As measured, NiO (approximate value, 293 K) is found to have a linear thermal expansion coefficient of 10 10⁻⁶/K.